Laboratory data

UGeTe (I4/mmm, powder, UGeTe type, susceptibility deviates from Curie-Weiss law, for U) by measurement -> effective paramagnetic moment 2.84 μB
UOSe (Curie-Weiss fit below 300 K, for U) by measurement -> effective paramagnetic moment 2.87 μB
KO2 (II (tetragonal CaC2 type), per O2- molecular ion, for O) by measurement -> effective paramagnetic moment 2.01 μB
MoBr3 (for Mo, 293 K) by measurement -> effective paramagnetic moment 1.24 μB
Ho2Se3 (for Ho) by measurement -> effective paramagnetic moment 10.78 μB
U2Ga3 (orthorhombic, for U) by measurement -> effective paramagnetic moment 3.1 μB
Nd2Co7B3 (P6/mmm, for Co) by measurement -> effective paramagnetic moment 2.2 μB
Pr (polycrystal, for Pr) by measurement -> effective paramagnetic moment 3.41 μB
Pr2(SO4)3 (fit at about 290-521 K, below jump in inverse susceptibility, for Pr) by measurement -> effective paramagnetic moment 3.58 μB
NiBr2 (for Ni, 293 K) by measurement -> effective paramagnetic moment 3 μB
CrCl3 (for Cr, 300 K) by measurement -> effective paramagnetic moment 3.9 μB
HoGa2 (P6/mmm, AlB2 type, for Ho) by measurement -> effective paramagnetic moment 10.7 μB
K2Mn(IO3)6 (powder, from susceptibility at 17 C, corrected for excess Mn in impure sample, for Mn, 290 K) by measurement -> effective paramagnetic moment 3.82 μB
CoSO4(H2O)7 (from Curie constant, for Co) by measurement -> effective paramagnetic moment 4.85 μB
FeCl2 (for Fe) by measurement -> effective paramagnetic moment 5.38 μB
Ce2RhSi3 (AlB2-derived hexagonal, for Ce) by measurement -> effective paramagnetic moment 2.4 μB
YbInCu4 (F-43m, C15b (AuBe5 type), from susceptibility above valence transition, for Yb) by measurement -> effective paramagnetic moment 4.54 μB
TbAl2 (for Tb) by measurement -> effective paramagnetic moment 9.8 μB
CrCl3 (from single-temperature susceptibility, Curie law without Weiss correction, for Cr, 298 K) by measurement -> effective paramagnetic moment 3.89 μB
Pb0.98Mn0.02Se (Fm-3m, NaCl type, for Mn) by measurement -> effective paramagnetic moment 6 μB
PrFe4Sb12 (Im-3, filled skutterudite, per Fe site, from high-temperature susceptibility, for Fe) by measurement -> effective paramagnetic moment 0.68 μB
MnGeO3 (R-3, ilmenite, fit below 300 K, for Mn) by measurement -> effective paramagnetic moment 6.02 μB
Y2Ni15 (for Ni) by measurement -> effective paramagnetic moment 1.35 μB
HoAu2Si2 (for Ho) by measurement -> effective paramagnetic moment 10.6 μB